Measured properties

compound, source, heat capacity [J/(mol K)]
Mo (293 K), lab-measured, 23.3
Ba (293 K), lab-measured, 28.04
Pt (298 K), lab-measured, 27.3
"Ni (fcc, 273 to 373 K)", lab-measured, 26.5
NH4HSO4 (298 K), lab-measured, 127.5
SrF2 (298 K), lab-measured, 70
"Pu2O3 (β (A), La2O3 type hexagonal)", lab-measured, 117
V3Si (298.15 K), lab-measured, 91.4
"Bi (mean over 0-100 C, 273 to 373 K)", lab-measured, 26.08
FeCl3 (298 K), lab-measured, 96.6
"Ir (mean over 0 to 100 C, 273 to 373 K)", lab-measured, 25
"Pt (mean over the temperature range, 293 to 373 K)", lab-measured, 26